Values from experiment

- SbS0.5Se0.5I: ferroelectric Curie temperature (measured) 122 K
- LiTaO3 (approximate value): ferroelectric Curie temperature (measured) 900 K
- Ni3B7O13I (boracite type, approximate): ferroelectric Curie temperature (measured) 60 K
- KNbO3 (perovskite, cubic-tetragonal transition, first order, 5 K thermal hysteresis): ferroelectric Curie temperature (measured) 708 K
- Ba0.7Sr0.3TiO3: ferroelectric Curie temperature (measured) 310 K
- Ni3V2O8 (orthorhombic): ferroelectric Curie temperature (measured) 6 K
- SnTe (transition from cubic to rhombohedral phase; depends on carrier density): ferroelectric Curie temperature (measured) 98 K
- BaZr0.03Ti0.97O3 (ceramic, permittivity maximum at 1 kHz): ferroelectric Curie temperature (measured) 370 K
- BaTiO3 (first-order paraelectric-ferroelectric transition): ferroelectric Curie temperature (measured) 395 K
- PbZr0.52Ti0.48O3 (film, tetragonal perovskite, sputtered 0.3 um film): ferroelectric Curie temperature (measured) 818 K
- K0.95Li0.05Ta0.34Nb0.66O3: ferroelectric Curie temperature (measured) 478 K
- SbSI: ferroelectric Curie temperature (measured) 290 K
- KH2AsO4: ferroelectric Curie temperature (measured) 96 K
- Li2Ge7O15 (Cr3+-doped crystal): ferroelectric Curie temperature (measured) 283.5 K
- TlInS2 (C2/c, approximate, incommensurate to commensurate ferroelectric transition): ferroelectric Curie temperature (measured) 200 K
- BaTiO3 (P4mm, tetragonal perovskite, upper limit of tetragonal phase): ferroelectric Curie temperature (measured) 395 K